| composition | density [g/cm³], measured |
|---|---|
| MgFe2O4 (spinel) | 4.52 |
| RbGaGeS4 (orthorhombic, calculated from X-ray cell) | 3.24 |
| Sn3Bi2Se6 (orthorhombic, calculated from X-ray cell) | 6.883 |
| MnCO3 (rhodochrosite) | 3.69 |
| YbF3 (orthorhombic) | 8.168 |
| Fe3Al4(PO4)4(OH)6(H2O)2 (gormanite, measured specific gravity) | 3.13 |
| CaMg2Cl6(H2O)12 (tachhydrite) | 1.66 |
| ZnGa2Se4 (defect chalcopyrite, structure assignment marked uncertain) | 5.21 |
| Ca3Mn1.5Al0.5(SiO4)2(OH)4 (I41/acd, henritermierite) | 3.34 |
| NaLiTi3O7 (Fmmm, orthorhombic Fmmm) | 3.577 |
| Na2Ca2Al6Si9O30(H2O)8 (mesolite, specific gravity) | 2.29 |
| W (Pm-3n, β (A15, Cr3Si type)) | 18.9 |
| SmI2 (monoclinic) | 5.36 |
| Pu (α, primitive monoclinic, 294 K) | 19.86 |
| GdB2 (hexagonal) | 7.92 |
| PbO (specific gravity) | 9.36 |
| Ba0.93Sr0.07Ti0.9Zr0.1O3 (ceramic, cubic, X-ray density) | 6.02 |
| Al5Ba4 (P63/mmc) | 3.88 |
| Pb6Bi2S9 (beegerite) | 7.27 |
| TiO2 (P42/mnm, rutile) | 4.25 |
| Ce2O3 | 6.87 |
| Dy | 8.548 |
| Al3Th (P63/mmc, powder, hexagonal, experimental density; X-ray density is identical) | 6.14 |
| HgTe (F-43m, coloradoite, calculated from lattice constant) | 8.12 |